Experiments find that Ge (for Cd, 1073 K) has a diffusion coefficient of 3.6e-12 cm²/s.
Experiment gives MgZn2 (for Zn, along c, 773 K) a diffusion coefficient of 6.9e-09 cm²/s.
Experiment gives ZrSiO4 (zircon, for O, 1553 K) a diffusion coefficient of 1.4e-15 cm²/s.
Experiments find that GaAs (implanted Se, during annealing, for Se, 1123 K) has a diffusion coefficient of 5e-15 cm²/s.
Experiment gives Ni0.33Co1.33Mn1.33O4 (for O, 973 K) a diffusion coefficient of 1.5e-12 cm²/s.
Experiment gives Au (chemical diffusion, initial 17.1 at% Pd, for Pd, 1000 K) a diffusion coefficient of 5.8e-12 cm²/s.
Experiment gives Si (for Si, 1429 K) a diffusion coefficient of 9.4e-15 cm²/s.
Experiments find that Cu2S (monoclinic chalcocite, chemical diffusion coefficient, for Cu, 293 K) has a diffusion coefficient of 1.1e-06 cm²/s.